Reported measurements

[measured] Y3Ni0.50Fe4.00Si0.50O12 (Ia-3d, garnet, extrapolated to infinite field and 0 K, 0 K): saturation moment per atom = 0.19 μB
[measured] Co2Cr0.6Fe0.4Al (film, B2', polycrystalline, on SiOx, partly disordered, grown at 300 K): saturation moment per atom = 0.5 μB
[measured] YFe2H4 (nominal hydrogen content, 4.2 K): saturation moment per atom = 0.52 μB
[measured] Mg1.4Fe1.2Sn0.4O4 (Fd-3m, spinel, quenched from 900 C): saturation moment per atom = 0.18 μB